Experimental results

formula & method & cohesive energy [kcal/mol] \\
\hline
Cs (heat of sublimation at 0 K, 0 K) & experiment & 18.74 \\